Task: give the experimental result for W (1300 K).
Answer: thermal conductivity 113 W/(m K)

Task: give the experimental result for GaP (3.6e+17 carriers per cm³, S-doped n-type, as-grown, undeformed, along [-110], 47.045 K).
Answer: thermal conductivity 726 W/(m K)